Measured properties

ZnS (Raytheon standard grade) | measured | Young's modulus 75 GPa
W (293 K) | measured | Young's modulus 410 GPa
Pb (representative value) | measured | Young's modulus 15 GPa
(ZrO2)0.97(Y2O3)0.03 (ceramic, tetragonal, hot-pressed, 99.5% dense, 298 K) | measured | Young's modulus 209 GPa